Measured properties

K4CdCl6 by measurement -> melting point 464 °C
Cs3Ti2Br9 by measurement -> melting point 697 °C
Pb3(PO4)2 by measurement -> melting point 1014 °C
K3HfF7 by measurement -> melting point 923 °C
NdPO4 (P21/c, monazite) by measurement -> melting point 1975 °C
CaSi2 (hexagonal) by measurement -> melting point 1040 °C
La2CaB10O19 (incongruent) by measurement -> melting point 1065 °C
PrSn (incongruent (peritectic decomposition)) by measurement -> melting point 1253 °C
CsF by measurement -> melting point 713 °C
Na4V2O7 by measurement -> melting point 620 °C
Cr3Pd2 by measurement -> melting point 1398 °C
Na2B6O10 (incongruent) by measurement -> melting point 768 °C